Experimental results

Experiments find that ZrSiO4 (ceramic, dense, fine-grained, typical value, 1273 K) has a thermal conductivity of 4.2 W/(m K).